Experimental results

## NH4Nd(SO4)2(H2O)4 (P21/c)
Measured results
density: 2.6 g/cm³

## MnCa6(Be2O(OH))2(Si3O10)2 (Pnma, harstigite)
Measured results
density: 3.2 g/cm³

## Pu (Im-3m, ε, bcc, high-temperature phase, true measurement temperature unclear)
Measured results
density: 16 g/cm³

## Y3Fe2(FeO4)3 (garnet, 298 K)
Measured results
density: 5.2 g/cm³